Measured properties

Measurements on CrCl2(H2O)3 (298 K) yield a formation enthalpy of -309 kcal/mol. By experiment, one obtains for TlF (298 K) a formation enthalpy of -77.8 kcal/mol. Measurements on HgS (red, 298 K) yield a formation enthalpy of -13.9 kcal/mol. By experiment, one obtains for LiIO3 (298 K) a formation enthalpy of -122.35 kcal/mol. Measurements on USi (298 K) yield a formation enthalpy of -19.2 kcal/mol. Measurements on Mg3As2 (298 K) yield a formation enthalpy of -88.8 kcal/mol. By experiment, one obtains for Ni(NO3)2(H2O)3 (298 K) a formation enthalpy of -317 kcal/mol. Measurements on TlNO3 yield a formation enthalpy of -58.15 kcal/mol. By experiment, one obtains for CaS a formation enthalpy of -113.7 kcal/mol. Measurements on MgF2 (298.15 K) yield a formation enthalpy of -268 kcal/mol. By experiment, one obtains for Na2SeO4 (291 K) a formation enthalpy of -254 kcal/mol. By experiment, one obtains for CoS (298 K) a formation enthalpy of -19.3 kcal/mol. Measurements on PbSiO3 (alamosite) yield a formation enthalpy of -273.83 kcal/mol. Measurements on Cd3Cu2 (298 K) yield a formation enthalpy of -3 kcal/mol. By experiment, one obtains for KCNS (298 K) a formation enthalpy of -47 kcal/mol. Measurements on H2TeO3 yield a formation enthalpy of -145.6 kcal/mol.